Reported measurements

Task: give the experimental result for Ti0.7163Cr0.2837 (Im-3m, β (bcc), brine quenched).
Answer: density 5.027 g/cm³

Task: give the experimental result for Si3N4 (ceramic, sintered, 298 K).
Answer: density 3.2 g/cm³